Reported measurements

[measured] Pb6Bi2S9 (heyrovskyite, calculated from X-ray cell): density = 7.2 g/cm³
[measured] Fe0.51Ni0.49 (composition converted from 50 wt% Ni): density = 8.3 g/cm³
[measured] Ca2Al2SiO7 (P-421m, melilite, 298 K): density = 3 g/cm³
[measured] Hg2I2 (tetragonal): density = 7.8 g/cm³
[measured] K2FeGe3Se8 (monoclinic, calculated from X-ray cell, 153 K): density = 4.1 g/cm³
[measured] (NH4)2SO4 (printed as specific gravity): density = 1.8 g/cm³
[measured] LiIO3 (305 K): density = 4.5 g/cm³
[measured] Ni11As8 (P41212, maucherite, calculated from X-ray cell): density = 8.1 g/cm³
[measured] Ge4Bi2Te7 (trigonal): density = 7 g/cm³
[measured] AuCl3: density = 4.7 g/cm³
[measured] Al2O3 (>99.8% purity): density = 3.9 g/cm³
[measured] K2PtCl4 (P4/mmm): density = 3.3 g/cm³
[measured] ThSiO4 (P21/c, huttonite): density = 7.1 g/cm³
[measured] Sr(NO3)2 (293 K): density = 3 g/cm³
[measured] Ca(Cr0.5W0.5)O3 (perovskite-type): density = 6.1 g/cm³
[measured] UO2 (Fm-3m, fluorite): density = 11 g/cm³
[measured] NaCrSi2O6 (kosmochlor): density = 3.6 g/cm³
[measured] Ca3Si2O7 (rankinite, 298 K): density = 3 g/cm³
[measured] Cu2FeSiS4 (orthorhombic, calculated from X-ray cell): density = 3.9 g/cm³
[measured] MnS2 (hauerite, from specific gravity): density = 3.5 g/cm³
[measured] RbF (Fm-3m, NaCl structure): density = 3.9 g/cm³
[measured] Mg2Ge (Fm-3m, CaF2 type): density = 3.1 g/cm³
[measured] Br2 (orthorhombic, 0 K): density = 4.2 g/cm³
[measured] Pb4FeSb6S14 (jamesonite, calculated from lattice constants): density = 5.7 g/cm³